Reported measurements

[experimental] VO2 (metallic phase above 340 K, for V): effective paramagnetic moment = 2.33 μB